Laboratory data

composition	activation energy of ionic conduction (measured) [eV]
LiFePO4F (for Li)	0.99
Li7P3S11 (glass-ceramic, for Li)	0.19
NaAl11O17 (beta-alumina, for Na)	0.24
LaNbO4 (acceptor-doped, hydrated; proton migration barrier, for H)	0.55
Bi2Cu0.1V0.9O5.35 (from Arrhenius fit of sigma T, rapidly cooled from 770 K, for O, in the basal plane)	0.72
Li6PS5I (argyrodite, long-range conduction, low-temperature data, for Li)	0.32
La9NdSi6O27 (P63/m, ceramic, apatite, total conductivity, from Arrhenius plot of sigma T, for O)	0.79
CuBr (α, 743 to 764 K)	0.04